composition, source, ordered moment [μB]
"DyMo6S8 (Chevrel, z-component, low-temperature saturated, for Dy)", measured, 8.8
"LaVO3 (for V, 4.2 K)", measured, 1.31
"Cr2BeO4 (Pnma, olivine, Cr II site, for Cr)", measured, 2.8
"NdTe (Fm-3m, cubic, for Nd, 4.2 K)", measured, 1.1
"DyBa2Cu3O7 (powder, for Dy)", measured, 7.2
"Cr2TeO6 (P42/mnm, for Cr, 4.2 K)", measured, 2.45
"DyCu2Ge2 (low temperature, for Dy)", measured, 8
"Y2Fe14B (P42/mnm, 8j1 site, for Fe, 4.2 K)", measured, 2.8
"YBa2Cu2.7Fe0.3O6.67 (powder, saturation, Cu2 plane site, mixed Cu/Fe, for Cu)", measured, 0.36
"Y2Fe14BN0.317 (P42/mnm, 8j2 site, for Fe, 300 K)", measured, 2.72
"USb2 (P4/nmm, ZrSiS type, for U)", measured, 1.9
"Fe0.52Rh0.48 (Pm-3m, CsCl (B2), ferromagnetic state, for Fe)", measured, 3.2
"FeCo (ordered alloy, approximate, for Co)", measured, 1.8
"Y6(Fe0.2Mn0.8)23 (powder, f2 site, sign gives direction, for Mn, 77 K)", measured, 0.87
La2NiO4 (for Ni), measured, 1.68
"Fe0.5Cu0.5Cr2S4 (F-43m, powder, cation-ordered spinel, room temperature, for Cr, 298 K)", measured, 1.49